Values from experiment

As measured, CrSi2 (approximate) is found to have a band gap of 0.3 eV.

B (0 K) was studied experimentally, and its band gap equals 1.5 eV.